SeOF2NbF5 (Pnma, orthorhombic, for Se-F) was studied experimentally, and its bond length equals 1.7 Å. As measured, Nb3Cl5O2 (Pmmn, within Nb3 cluster, O-bridged edges, for Nb-Nb) is found to have a bond length of 2.7 Å. As measured, RbBr (for Rb-Br) is found to have a bond length of 3.4 Å. As measured, RbI (Fm-3m, rocksalt, for Rb-I, 293 K) is found to have a bond length of 3.7 Å. As measured, NbI4 (shortest of several distances, for Nb-I) is found to have a bond length of 2.7 Å. Cu2S (P21/c, low chalcocite, shortest Cu-Cu contact, for Cu-Cu) was studied experimentally, and its bond length equals 2.5 Å. As measured, WOCl4 (I4, for W-Cl) is found to have a bond length of 2.3 Å. As measured, Nb2O5 (P2/m, H (alpha), tetrahedral Nb site, for Nb-O) is found to have a bond length of 1.8 Å. As measured, MoOCl3 (P21/c, monoclinic, shortest Mo-Cl, for Mo-Cl) is found to have a bond length of 2.3 Å. KReF6 (for Re-F) was studied experimentally, and its bond length equals 1.9 Å. As measured, Zn (P63/mmc, hcp, for Zn-Zn) is found to have a bond length of 2.7 Å. As measured, Al4.8Si1.2O9.6 (Pbam, 2/1-mullite, tetrahedral T*-O4, partly occupied site, average structure, for (Al,Si)-O) is found to have a bond length of 1.9 Å. Eu3(SiO4)O (I-4c2, for Si-O) was studied experimentally, and its bond length equals 1.6 Å. As measured, FeS2 (Pnnm, marcasite, within S2 pair, for S-S) is found to have a bond length of 2.2 Å. SrCu1.75P2 (I4/mmm, ThCr2Si2 type, for Cu-P) was studied experimentally, and its bond length equals 2.4 Å. PtP2 (for Pt-P) was studied experimentally, and its bond length equals 2.4 Å. As measured, V2O3 (R-3c, karelianite, corundum type, shorter of two distances, for V-O) is found to have a bond length of 2 Å. CaMnBr4(H2O)8 (C2/m, for Mn-O) was studied experimentally, and its bond length equals 2.2 Å. UTe3O9 (Pa-3, cliffordite, apical, for U-O) was studied experimentally, and its bond length equals 1.8 Å. As measured, Mg3(BO3)2 (Pnnm, for Mg-O) is found to have a bond length of 2.1 Å. As measured, NH4H2PO2 (for P-O) is found to have a bond length of 1.5 Å. K3Dy(PO4)2 (P21/m, shortest of 7 Dy-O bonds, for Dy-O, 296 K) was studied experimentally, and its bond length equals 2.3 Å. Nd0.5Ca0.5MnO3 (short in-plane bond, charge-ordered state, for Mn-O, along [110], 10 K) was studied experimentally, and its bond length equals 1.9 Å. As measured, NaNO2 (Imm2, III, refinement without rotational motion, for Na-O, 423 K) is found to have a bond length of 2.5 Å.